## Pr2(SO4)3 (298.15 K)
Lab-measured results
formation enthalpy: -3987 kJ/mol

## AlH3 (hexagonal, 298.15 K)
Lab-measured results
formation enthalpy: -12 kJ/mol

## Ca5Si6O17(H2O)5.5 (298 K)
Lab-measured results
formation enthalpy: -10696 kJ/mol

## As2S3 (orpiment, 298 K)
Lab-measured results
formation enthalpy: -83 kJ/mol